formula & method & superconducting temperature [K] \\
\hline
Nb3Ga (Pm-3n, A15) & experiment & 21 \\
Bi2Sr2Ca2Cu3O10 (Bi-2223, maximum value) & experiment & 108 \\
YBa2Cu3O7 (melt quenched, annealed at 900 C) & experiment & 90 \\
TlSr2CaCu2O7 (approximate; oxygen-deficient, O7-delta) & experiment & 50 \\